Laboratory data

Experiment gives PbZr0.52Ti0.48O3 (film, 4f7/2, sputtered film surface, nominal target composition, for Pb) a core-level binding energy of 138.9 eV.
Experiments find that Ru (3p1/2, for Ru) has a core-level binding energy of 483.5 eV.